Reported measurements

| formula | standard entropy [J/(mol K)], measured |
|---|---|
| U (Cmcm, A20, 298 K) | 50.33 |